Reported measurements

In the laboratory, CsBr (at 10600 nm) shows a refractive index of 1.662.
In the laboratory, CaCO3 (at 589 nm, vaterite, in the basal plane) shows a refractive index of 1.55.
In the laboratory, K2CO3 (at 589 nm, monoclinic, least principal value) shows a refractive index of 1.426.
According to lab measurements, Gd2O2S (ceramic, Pr,Ce-doped) has a refractive index of 2.2.
In the laboratory, Cr (film, at 617 nm) shows a refractive index of 3.17.
According to lab measurements, ZnSe (film, IR) has a refractive index of 2.4.
In the laboratory, Si (infrared material) shows a refractive index of 3.426.
In the laboratory, Fe2SiO4 (at 589 nm, fayalite, greatest principal value) shows a refractive index of 1.879.